Values from experiment

As measured, Fe (polycrystal, large-angle boundaries, free energy) is found to have a grain-boundary energy of 0.78 J/m².

Cu (polycrystal, large-angle boundaries, free energy) was studied experimentally, and its grain-boundary energy equals 0.6 J/m².